Reported measurements

Experiment gives BaTiO3 (cubic perovskite) a bulk modulus of 200 GPa.
Experiments find that Y (275 K) has a bulk modulus of 41.3 GPa.
Experiments find that Mg2.84Fe0.10Ca0.06Al2Si3O12 (Ia-3d, garnet, natural sample, K' fixed at 4, 300 K) has a bulk modulus of 176 GPa.
Experiments find that ZnO (P63mc, wurtzite, Voigt average from measured single-crystal stiffnesses) has a bulk modulus of 143 GPa.
Experiments find that Fe2SiO4 (adiabatic, 500 K) has a bulk modulus of 134 GPa.
Experiments find that ThO2 has a bulk modulus of 195.3 GPa.
Experiment gives HgTe (2+2-coordinate, high-pressure phase) a bulk modulus of 16 GPa.
Experiments find that CsI (CsCl structure, from single-crystal elastic constants, 298 K) has a bulk modulus of 12.9 GPa.
Experiments find that Ca5(PO4)3(OH) (hydroxyapatite) has a bulk modulus of 98 GPa.
Experiment gives NH4Cl (solid, 230 K) a bulk modulus of 21.9 GPa.
Experiments find that Pb (isothermal, 298 K) has a bulk modulus of 42.353 GPa.
Experiments find that ZnS (sphalerite, isotropic polycrystal average) has a bulk modulus of 75.2 GPa.